{"formula": "Al2O3 (ceramic, 99.5% alumina, sintered, not fully dense)", "source": "measured", "Poisson's ratio": 0.21}